Measured properties

When Na3AlF6 (film, cryolite) is measured, the refractive index is 1.36.